{"formula": "Fe2O3 (R-3c, powder, hematite, minor phase in strontium ferrite, for Fe, 298 K)", "source": "lab-measured", "hyperfine field [T]": 51.5}
{"formula": "Fe0.5Mn0.415Al0.075C0.01 (polycrystal, fcc austenite, mean of hyperfine field distribution, for Fe, 298 K)", "source": "lab-measured", "hyperfine field [T]": 3.06}
{"formula": "Fe (dilute 161Dy impurity implanted in iron, site of about 90% of Dy nuclei, for Dy, 77 K)", "source": "lab-measured", "hyperfine field [T]": 605}
{"formula": "Mn1.08Bi (QHTP (quenched high-temperature phase), for Bi)", "source": "lab-measured", "hyperfine field [T]": 120}
{"formula": "Fe1.9Mn1.1Al (Fm-3m, L21, Fe X-sublattice, low-field sextet; sample also contains fct phase, for Fe, 80 K)", "source": "lab-measured", "hyperfine field [T]": 25.8}
{"formula": "Fe0.924Mn0.076 (polycrystal, bcc, Fe with 1 Mn nearest neighbour, for Fe, 298 K)", "source": "lab-measured", "hyperfine field [T]": 31.4}
{"formula": "K2FeF5 (saturated low-temperature value, for Fe)", "source": "lab-measured", "hyperfine field [T]": 41}
{"formula": "FeOOH (δ' (feroxyhite), tetrahedral Fe3+, for Fe, 298 K)", "source": "lab-measured", "hyperfine field [T]": 39.3}
{"formula": "Fe2.75Cr0.25Al0.5Si0.5 (Fe with 8 Fe nearest neighbours (B site), for Fe, 298 K)", "source": "lab-measured", "hyperfine field [T]": 28.06}
{"formula": "SrFe12O19 (P63/mmc, powder, magnetoplumbite, 12k site, for Fe, 298 K)", "source": "lab-measured", "hyperfine field [T]": 41}
{"formula": "Fe3O4 (spinel, tetrahedral A site, for Fe)", "source": "lab-measured", "hyperfine field [T]": 50.8}
{"formula": "Co40Fe40Ni20 (powder, fcc, mean of field distribution, mechanically alloyed then annealed, for Fe)", "source": "lab-measured", "hyperfine field [T]": 32.8}
{"formula": "Ba2Mg2Fe12O22 (Y-type hexaferrite, average over sites, for Fe, 78 K)", "source": "lab-measured", "hyperfine field [T]": 48.4}
{"formula": "Fe2O3 (hematite, for Fe)", "source": "lab-measured", "hyperfine field [T]": 51.6}
{"formula": "YFe0.75Cr0.25O3 (powder, orthorhombic perovskite, octahedral site, sextet with 49% area, for Fe, 77 K)", "source": "lab-measured", "hyperfine field [T]": 53.8}
{"formula": "Fe (pure iron reference sample, for Fe)", "source": "lab-measured", "hyperfine field [T]": 33.03}
{"formula": "ZrFe2 (Fd-3m, cubic Laves, second of two magnetic subspectra, for Fe, 298 K)", "source": "lab-measured", "hyperfine field [T]": 20.6}
{"formula": "CuFeS2 (chalcopyrite, tetrahedral Fe3+, for Fe, 298 K)", "source": "lab-measured", "hyperfine field [T]": 35.7}
{"formula": "BaCo0.2Zn0.2Ti0.4Fe11.2O19 (P63/mmc, polycrystal, M-type hexaferrite (magnetoplumbite), 4f1 and 2a sites fitted together, for Fe, 298 K)", "source": "lab-measured", "hyperfine field [T]": 47.4}
{"formula": "YFe0.75Cr0.25O3 (powder, orthorhombic perovskite, octahedral site, sextet with 51% area, for Fe, 77 K)", "source": "lab-measured", "hyperfine field [T]": 52.6}
{"formula": "LaFeO3 (powder, minor second phase in La-doped NiCuZn ferrite, x=0.15, for Fe, 298 K)", "source": "lab-measured", "hyperfine field [T]": 52.56}
{"formula": "FePS3 (for Fe, 11 K)", "source": "lab-measured", "hyperfine field [T]": 9.5}
{"formula": "Fe0.83Si0.17 (Fe with 0 Si nearest neighbours, for Fe)", "source": "lab-measured", "hyperfine field [T]": 32.02}
{"formula": "Fe (Im-3m, bcc, at interstitial positive muon, negative sign, Lorentz field subtracted, for mu+, 290 K)", "source": "lab-measured", "hyperfine field [T]": 1.0783}